{"formula": "Cs2NaNpCl6 (298.15 K)", "source": "lab-measured", "formation enthalpy [kJ/mol]": -2220}
{"formula": "MgV2O6 (298 K)", "source": "lab-measured", "formation enthalpy [kJ/mol]": -2210}
{"formula": "AgF2 (298 K)", "source": "lab-measured", "formation enthalpy [kJ/mol]": -360}
{"formula": "PbF2 (beta)", "source": "lab-measured", "formation enthalpy [kJ/mol]": -676}
{"formula": "Nd2(SO4)3 (298 K)", "source": "lab-measured", "formation enthalpy [kJ/mol]": -3980}
{"formula": "EuS (298 K)", "source": "lab-measured", "formation enthalpy [kJ/mol]": -418}
{"formula": "Cs2UO4 (powder, from HF cycle, 298.15 K)", "source": "lab-measured", "formation enthalpy [kJ/mol]": -1930}
{"formula": "NbCl2.67 (298 K)", "source": "lab-measured", "formation enthalpy [kJ/mol]": -538}
{"formula": "KH2PO4 (tetragonal, 298 K)", "source": "lab-measured", "formation enthalpy [kJ/mol]": -1570}
{"formula": "CaC2 (α, 298 K)", "source": "lab-measured", "formation enthalpy [kJ/mol]": -63}
{"formula": "AlN", "source": "lab-measured", "formation enthalpy [kJ/mol]": -345}
{"formula": "Li2O (cubic, 298 K)", "source": "lab-measured", "formation enthalpy [kJ/mol]": -596}
{"formula": "Fe3Al2Si3O12 (almandine, 298 K)", "source": "lab-measured", "formation enthalpy [kJ/mol]": -5270}
{"formula": "Li2Se (average of two measurements, 298 K)", "source": "lab-measured", "formation enthalpy [kJ/mol]": -434}
{"formula": "Na3Hg2 (298 K)", "source": "lab-measured", "formation enthalpy [kJ/mol]": -96}
{"formula": "Fe3O4 (298 K)", "source": "lab-measured", "formation enthalpy [kJ/mol]": -1090}
{"formula": "SrO (298 K)", "source": "lab-measured", "formation enthalpy [kJ/mol]": -592}
{"formula": "KAlSi3O8 (high sanidine, 298.15 K)", "source": "lab-measured", "formation enthalpy [kJ/mol]": -3960}
{"formula": "Li2U3O10 (298.15 K)", "source": "lab-measured", "formation enthalpy [kJ/mol]": -4440}
{"formula": "Li2CO3 (C2/c, monoclinic, 298 K)", "source": "lab-measured", "formation enthalpy [kJ/mol]": -1220}
{"formula": "NiO (composition NiO1.005, 298 K)", "source": "lab-measured", "formation enthalpy [kJ/mol]": -241}
{"formula": "Mn3(PO4)2(H2O)6 (298 K)", "source": "lab-measured", "formation enthalpy [kJ/mol]": -4860}
{"formula": "KAlSi3O8 (P-1, maximum microcline, 298 K)", "source": "lab-measured", "formation enthalpy [kJ/mol]": -3970}
{"formula": "CrO3", "source": "lab-measured", "formation enthalpy [kJ/mol]": -590}